Experimental results

Pb (mean of literature values) by measurement -> work function 4 eV
CeB6 by measurement -> work function 2.6 eV
Gd (polycrystal, 300 K) by measurement -> work function 3.1 eV
WC (298 K) by measurement -> work function 3.6 eV
Hf by measurement -> work function 4 eV
Pt (mean of literature values, surface cleanliness less certain) by measurement -> work function 5.4 eV
Ir (fcc, vicinals of (110)) by measurement -> work function 5 eV
TiC (film, from Richardson plot, thick coating) by measurement -> work function 3.4 eV